Measured properties

Q: What hyperfine field has been measured for Fe0.99Co0.01 (powder, Co solute site, extrapolated to 0 K, for Co, 0 K)?
A: 289.7 kOe.

Task: give the experimental result for Ho2Fe17N2.6 (9d site average, for Fe, 85 K).
Answer: hyperfine field 389 kOe